Experimental results

compound	optical gap (experimental) [eV]
Si0.67H0.33 (amorphous, film, a-Si:H, 33 at.% H, deposited at 75 C, Tauc plot)	2.0
ZnO (film, Nb-doped, direct, sputtered at 200 C, optical transmittance)	3.4